Laboratory data

Q: What defect level below the conduction band has been measured for CdTe (donor, halogen on Te site, electron trap depth, for Br)?
A: 25 meV.

Task: give the experimental result for Si (double donor, second donor level (+/++), optical ionization, for S).
Answer: defect level below the conduction band 613 meV

Q: What defect level below the conduction band has been measured for GaP (donor, P site, for Te)?
A: 93 meV.

Task: give the experimental result for GaAs (electron trap EB1, electron emission activation energy, LPE, for Cr).
Answer: defect level below the conduction band 860 meV

Q: What defect level below the conduction band has been measured for GaAs (+/0 transition, undoped, for As vacancy)?
A: 120 meV.

Q: What defect level below the conduction band has been measured for GaN (donor, ion-implanted, for O)?
A: 30 meV.

Task: give the experimental result for SiC (P63mc, 6H, h site, tentative assignment, for C vacancy, 150 to 320 K).
Answer: defect level below the conduction band 490 meV

Q: What defect level below the conduction band has been measured for GaP (donor, P site, optical, for S)?
A: 107.1 meV.

Task: give the experimental result for GaAs (donor, Ga site, for Sn).
Answer: defect level below the conduction band 5.8 meV

Q: What defect level below the conduction band has been measured for GaP (isoelectronic electron trap, P site, for N)?
A: 10 meV.

Task: give the experimental result for Si (double donor, 0/+, for thermal donor H).
Answer: defect level below the conduction band 54.3 meV

Task: give the experimental result for InP (donor, for Se).
Answer: defect level below the conduction band 7 meV

Task: give the experimental result for AlN (wurtzite, shallow donor, Al site, for Si).
Answer: defect level below the conduction band 63.5 meV

Q: What defect level below the conduction band has been measured for SiC (F-43m, 3C, donor, C site, for N)?
A: 55 meV.

Q: What defect level below the conduction band has been measured for Ge (substitutional donor, +/0, for As)?
A: 14.2 meV.

Q: What defect level below the conduction band has been measured for Si (double donor, +/2+, for thermal donor B)?
A: 150 meV.

Task: give the experimental result for SiC (film, 4H, donor, deeper N level, extrapolated to zero doping, for N).
Answer: defect level below the conduction band 123.7 meV

Task: give the experimental result for SiC (P63mc, 6H, donor, cubic sites, for P).
Answer: defect level below the conduction band 110 meV

Q: What defect level below the conduction band has been measured for ZnO (donor, second ionization, approximate, for Zn interstitial)?
A: 170 meV.

Task: give the experimental result for GaP (0/- ionization level, Si-doped GaP, for P vacancy).
Answer: defect level below the conduction band 270 meV

Q: What defect level below the conduction band has been measured for ZnO (donor, tentative assignment, for Zn interstitial)?
A: 46 meV.

Task: give the experimental result for Si (interstitial double donor, neutral Mg0 (0/+), for Mg).
Answer: defect level below the conduction band 108 meV

Task: give the experimental result for SiC (P63mc, 6H, donor, cubic C site, for N).
Answer: defect level below the conduction band 137 meV

Task: give the experimental result for Si (double donor, +/2+, for thermal donor C).
Answer: defect level below the conduction band 144.2 meV